E_g(Cs₂AgTlCl₆) = 1.96 eV.

Re₆Se₈Cl₂ exhibits a gap of 1.58 eV.